Measured properties

Q: What magnetic order has been measured for La0.8Ca0.2MnO3?
A: ferromagnetic.

Q: What magnetic order has been measured for GdCu2 (Imma)?
A: antiferromagnetic.

Task: give the experimental result for EuFe2P2 (I4/mmm, ThCr2Si2 type, for Eu).
Answer: magnetic order ferromagnetic

Q: What magnetic order has been measured for LaMnO3 (Pnma, A type)?
A: antiferromagnetic.

Q: What magnetic order has been measured for Na3Ni2SbO6?
A: antiferromagnetic.

Task: give the experimental result for Zn0.952Fe0.048O (P63mc, film, wurtzite, observed at room temperature, sputtered on Al2O3 (0001), 298 K).
Answer: magnetic order ferromagnetic

Task: give the experimental result for VF3.
Answer: magnetic order antiferromagnetic

Task: give the experimental result for GdNi2 (Fd-3m, MgCu2 type).
Answer: magnetic order ferromagnetic

Q: What magnetic order has been measured for NdFe3(BO3)4 (huntite type, easy-plane, below the Neel temperature)?
A: antiferromagnetic.

Q: What magnetic order has been measured for URhGe (coexists with superconductivity)?
A: ferromagnetic.

Task: give the experimental result for Fe2O3 (α, canted, weak ferromagnet when spins lie normal to c).
Answer: magnetic order antiferromagnetic

Q: What magnetic order has been measured for GdNiSn (Pnma, TiNiSi type)?
A: antiferromagnetic.